Measurements on Zn(NH3)6Br2 (Fm-3m, K2PtCl6 type (J1_1)) yield a unit cell of a = 10.48 Å.
Measurements on TiAl3 (I4/mmm, TiAl3 type (D0_22), face-centred F4/mmm cell) yield a unit cell of a = 5.42 Å, c = 8.58 Å.
By experiment, one obtains for Mo2B (I4/mcm, tetragonal I4/mcm, 0 K) a unit cell of a = 5.547 Å, c = 4.739 Å.
By experiment, one obtains for EuGeS3 (triclinic, alternative cell setting) a unit cell of a = 8.381 Å, b = 8.453 Å, c = 11.834 Å.
Measurements on Cu3Au (disordered) yield a unit cell of a = 3.753 Å.
Measurements on Cu5Si (cubic) yield a unit cell of a = 6.223 Å.
Measurements on KHF2 (cubic, high-temperature phase above 196 C) yield a unit cell of a = 6.36 Å.
Measurements on Ca(Nd0.5Ta0.5)O3 (perovskite, monoclinic) yield a unit cell of a = 4.05 Å, b = 4.05 Å, c = 4.05 Å.
By experiment, one obtains for DyBa2Cu3O6.82 (orthorhombic, as prepared under 1 atm O2) a unit cell of a = 3.828 Å, b = 3.889 Å, c = 11.668 Å.
Measurements on Be4Si2O7(OH)2 (bertrandite) yield a unit cell of a = 8.7 Å, b = 15.26 Å, c = 4.56 Å.
Measurements on K2SO4 (arcanite) yield a unit cell of a = 5.77 Å, b = 10.071 Å, c = 7.478 Å.
Measurements on Y2O2Bi (I4/mmm, polycrystal, ThCr2Si2 type, nominal O content x = 1.4, reductive) yield a unit cell of a = 3.872 Å, c = 13.235 Å.
Measurements on GdAl3 (P63/mmc, Ni3Sn type) yield a unit cell of a = 6.31 Å.
Measurements on K2FeF5 yield a unit cell of a = 7.406 Å, b = 12.877 Å, c = 20.428 Å.
By experiment, one obtains for K2In2Sb3 (monoclinic) a unit cell of b = 7.544 Å.
By experiment, one obtains for CaSO4 (anhydrite II, orthorhombic) a unit cell of a = 6.96 Å, b = 6.95 Å, c = 6.21 Å.
Measurements on MgH2 (γ) yield a unit cell of a = 4.53 Å, b = 5.44 Å, c = 4.93 Å.
Measurements on BaAl2Si2O8 (celsian, monoclinic) yield a unit cell of a = 8.64 Å, b = 13.05 Å, c = 14.4 Å.
Measurements on TlBa2CaCu2O7 (tetragonal) yield a unit cell of a = 3.83 Å, c = 12.68 Å.
Measurements on BiI3 (P-31m, bimolecular hexagonal cell) yield a unit cell of a = 7.5 Å, c = 6.9 Å.
Measurements on Hg2Cl2 (calomel) yield a unit cell of a = 4.48 Å, c = 10.906 Å.
Measurements on Na8.5(AlS4)0.5(SiS4)1.5 (monoclinic) yield a unit cell of a = 17.567 Å, b = 13.541 Å, c = 14.254 Å.
By experiment, one obtains for La0.75Ba1.5Cu3O7 (La-123 structure) a unit cell of a = 3.916 Å, c = 11.745 Å.
By experiment, one obtains for InAlCuO4 (R-3m, (1,1)-type) a unit cell of a = 3.312 Å.